Experimental results

In the laboratory, Na2Mg(SO4)2(H2O)4 (bloedite) shows a monoclinic angle β of 100.7 °.
In the laboratory, KGdGeS4 (monoclinic) shows a monoclinic angle β of 108 °.
In the laboratory, Mn2(OH)3I (botallackite type) shows a monoclinic angle β of 93.03 °.
According to lab measurements, KFeSi3O8 (Fe-sanidine) has a monoclinic angle β of 116.1 °.
In the laboratory, CaMnF5 shows a monoclinic angle β of 116.2 °.
In the laboratory, Hg3(CO3)(OH)(H2O)2 (clearcreekite) shows a monoclinic angle β of 105.53 °.
In the laboratory, NdRbP4O12 (monoclinic, PrNH4P4O12 type) shows a monoclinic angle β of 112.34 °.
In the laboratory, RbHSO4 (monoclinic) shows a monoclinic angle β of 118 °.
According to lab measurements, BaMnVF7 (high-pressure polymorph, BaMnGaF7 type) has a monoclinic angle β of 91.03 °.
In the laboratory, BaAl2Si2O8 (celsian, 298 K) shows a monoclinic angle β of 115.1 °.
According to lab measurements, Mg3(PO4)2(H2O)8 (vivianite type, synthetic polymorph II) has a monoclinic angle β of 105.09 °.
In the laboratory, Al2Se3 (α) shows a monoclinic angle β of 121.1 °.
According to lab measurements, NbSe3 (monoclinic) has a monoclinic angle β of 109.3 °.
In the laboratory, TaP2 (NbAs2 type) shows a monoclinic angle β of 119.3 °.
In the laboratory, MgNb14O35F2 (powder) shows a monoclinic angle β of 107.75 °.
According to lab measurements, KLaSiS4 (monoclinic) has a monoclinic angle β of 107.5 °.
In the laboratory, Ag2S (low-temperature, monoclinic) shows a monoclinic angle β of 123.85 °.
In the laboratory, MoOCl3(POCl3) shows a monoclinic angle β of 100.27 °.
According to lab measurements, LiAlSi2O6 (spodumene) has a monoclinic angle β of 110.1 °.
According to lab measurements, EuPO4 (monazite) has a monoclinic angle β of 103.83 °.
In the laboratory, NbSb2 (NbAs2 type) shows a monoclinic angle β of 120.07 °.
According to lab measurements, Cu2Pb7(SO4)4(SiO4)2(OH)2 (wherryite) has a monoclinic angle β of 91.17 °.
According to lab measurements, Li14Zn0.5(Ge0.75P0.25O4)4 (powder, γII-Li3PO4 type) has a monoclinic angle β of 90.11 °.
In the laboratory, UO4(H2O)4 (studtite) shows a monoclinic angle β of 93.85 °.
According to lab measurements, Na5P3O10 (monoclinic) has a monoclinic angle β of 96.95 °.
In the laboratory, (NH4)4P2O7(H2O)1 (monoclinic) shows a monoclinic angle β of 104 °.
In the laboratory, Cr3S4 (brezinaite, synthetic, I2/m setting) shows a monoclinic angle β of 91.54 °.
In the laboratory, V2O2(OH)3 (häggite) shows a monoclinic angle β of 98.25 °.
In the laboratory, Cu7.33Pb1.33Bi11.33S22 (padĕraite) shows a monoclinic angle β of 105.53 °.
According to lab measurements, TlSb5S8 (parapierrotite, synthetic) has a monoclinic angle β of 91.96 °.
According to lab measurements, BaBiO3 (monoclinic) has a monoclinic angle β of 90.16 °.
According to lab measurements, Ni45Co5Mn40Sn10 (monoclinic martensite) has a monoclinic angle β of 87.03 °.